{"formula": "Be (hexagonal)", "source": "experimental", "heat of fusion [kJ/mol]": 7.895}
{"formula": "Li2SO4", "source": "experimental", "heat of fusion [kJ/mol]": 8.56}
{"formula": "Na (Im-3m, bcc)", "source": "experimental", "heat of fusion [kJ/mol]": 2.597}
{"formula": "YbCl3", "source": "experimental", "heat of fusion [kJ/mol]": 35.355}